Experimental results

| compound | linear thermal expansion coefficient [10⁻⁶/K], measured |
|---|---|
| PbS (film, nanostructured film, approximate, on repeated heating, 293 to 393 K) | 28 |
| Fe72Pt28 (atomically ordered, near Curie temperature (505 K)) | -6.8 |